Band-gap energy
- Na2KSb: 1.0 eV
- platinum diantimonide: 0.1 eV